Experimental results

In the laboratory, Co75B15Si10 (amorphous, metallic glass) shows a Vickers hardness of 810 kgf/mm².